Values from experiment

Researchers measured U (γ, chemical diffusion, for La, 1123 to 1363 K) and found that its diffusion prefactor D0 is 117 cm²/s.
Researchers measured U (Im-3m, γ, for Nb, 1053 to 1353 K) and found that its diffusion prefactor D0 is 0.049 cm²/s.
Researchers measured Pr (β, for Pr, 1073 to 1173 K) and found that its diffusion prefactor D0 is 0.087 cm²/s.
When Pb0.88Sn0.12 (for Ag) is measured, the diffusion prefactor D0 is 0.022 cm²/s.
When Bi2Te3 (for Sn, 533 to 773 K) is measured, the diffusion prefactor D0 is 3e-08 cm²/s.
When Al (for V, 751 to 892 K) is measured, the diffusion prefactor D0 is 16000 cm²/s.
Researchers measured Th (β, 25-200 ppm O, for O, 1713 to 1973 K) and found that its diffusion prefactor D0 is 0.0013 cm²/s.
Researchers measured Si (interstitial Fe, for Fe) and found that its diffusion prefactor D0 is 0.00095 cm²/s.
When Pt (chemical diffusion, for H, 873 to 1173 K) is measured, the diffusion prefactor D0 is 0.006 cm²/s.
When Ge (for Sb, 923 to 1123 K) is measured, the diffusion prefactor D0 is 21 cm²/s.
Researchers measured Al2O3 (undoped, for O) and found that its diffusion prefactor D0 is 6.8 cm²/s.
Researchers measured Ni (0.08 at.% Al, for Al, 1073 to 1193 K) and found that its diffusion prefactor D0 is 1.1 cm²/s.
Researchers measured Ni (for Al, 1400 to 1600 K) and found that its diffusion prefactor D0 is 1.87 cm²/s.
Researchers measured Sb (for Sb, along c, 773 to 893 K) and found that its diffusion prefactor D0 is 22 cm²/s.
When Cr (for Fe, 1518 to 1686 K) is measured, the diffusion prefactor D0 is 0.47 cm²/s.
Researchers measured KBr (vacancy-pair contribution only, for Br) and found that its diffusion prefactor D0 is 15000 cm²/s.
When Ta (for Fe, 1203 to 1513 K) is measured, the diffusion prefactor D0 is 0.505 cm²/s.
When Ti (Im-3m, β, below about 1200 C, for Mn) is measured, the diffusion prefactor D0 is 0.0076 cm²/s.
Researchers measured Si (singly positive vacancy term, at n = ni, for B) and found that its diffusion prefactor D0 is 0.72 cm²/s.
Researchers measured Si (amorphous, film, undoped a-Si:H, 14 at.% H, for H) and found that its diffusion prefactor D0 is 0.03 cm²/s.
When Ir0.9W0.1 (β, interdiffusion; nonlinear Arrhenius plot, highest temperatures only, for Ir) is measured, the diffusion prefactor D0 is 1100 cm²/s.
Researchers measured Ag (infinite dilution, for Pb) and found that its diffusion prefactor D0 is 0.22 cm²/s.
Researchers measured Mg (for He, 673 to 848 K) and found that its diffusion prefactor D0 is 60 cm²/s.
When NaCl (for Cl, 793 to 1013 K) is measured, the diffusion prefactor D0 is 56 cm²/s.